composition, source, linear thermal expansion coefficient [10⁻⁶/K]
"CaMoO4 (I41/a, powder, scheelite, along c, 623 K)", experimental, 21
HfC (mean value), experimental, 7
Pb (293 to 373 K), experimental, 29
ThO2 (293 K), experimental, 8.4
"Al2O3 (ceramic, corundum, tabular alumina, >99.4% Al2O3, 293 to 1273 K)", experimental, 8.6
"Gd (P63/mmc, hcp, 298 K)", experimental, 9.7
"SiO2 (α-quartz, along c, 293 K)", experimental, 7
"Si (cubic, 293 to 1073 K)", experimental, 3.6